Measured properties

NH4H2PO4 (at 546 nm, tetragonal (-42m), along c) | measured | refractive index 1.481
(CaO)2(Al2O3)(H2O)5 (at 589 nm, in the basal plane) | measured | refractive index 1.534
SiO2 (amorphous, at 435.8 nm, fused quartz, 291 K) | measured | refractive index 1.4668
SrTiO3 (at 5000 nm, 293 K) | measured | refractive index 2.1221